| formula | hole mobility [cm²/(V s)], measured |
|---|---|
| Se (α-monoclinic, shallow-trap controlled, drift, 298 K) | 0.2 |
| InAs (listed as (light) hole mobility, 298 K) | 460 |